Cd (film, electrodeposited) by measurement -> Young's modulus 55 GPa
C (Fd-3m, diamond, generally accepted value, minimum over directions) by measurement -> Young's modulus 1050 GPa
Pt (fcc, 293 K) by measurement -> Young's modulus 171 GPa
BaAl2Si2O8 (ceramic, celsian, flexural modulus, 1088 K) by measurement -> Young's modulus 94 GPa
C (Fd-3m, film, diamond, polycrystalline CVD diamond) by measurement -> Young's modulus 1050 GPa
Si3N4 (whisker, along its axis) by measurement -> Young's modulus 350 GPa
Si3N4 (ceramic, commercial grade NC 132) by measurement -> Young's modulus 319.9 GPa
Au by measurement -> Young's modulus 75.8 GPa